Measured properties

Researchers measured SrWO4 and found that its melting point is 1808 K.
When UBi (incongruent, peritectic) is measured, the melting point is 1723 K.